[measured] KI (Fm-3m): Young's modulus = 14 GPa
[measured] Si3N4 (whiskers): Young's modulus = 385 GPa